Reported measurements

formula & method & cohesive energy [kJ/mol] \\
\hline
Ba (enthalpy of atomization at 25 °C, 298 K) & experiment & 178 \\
Cs (enthalpy of sublimation to atoms) & experiment & 77.6 \\
Mg (enthalpy of sublimation to atoms) & experiment & 150 \\
Ir (standard atomisation enthalpy) & experiment & 665 \\